Experimental results

formula & method & density [g/cm³] \\
\hline
Cu5(SiO3)4(OH)2 (Pbca, shattuckite, calculated from X-ray cell) & experiment & 4.1 \\
C (amorphous, film, tetrahedral amorphous carbon, 600 A film, pulsed laser deposited at 27 J/cm2) & experiment & 3.2 \\
ZnTe (cubic) & experiment & 5.7 \\
Hf (commercially pure, 0.2-3% Zr, 298 K) & experiment & 13 \\
Co(IO3)2(H2O)2 (P-1) & experiment & 4.2 \\
Al2O3 (FP alumina fiber) & experiment & 3.9 \\
TaC (theoretical density) & experiment & 14 \\
C (graphite, 298 K) & experiment & 2.2 \\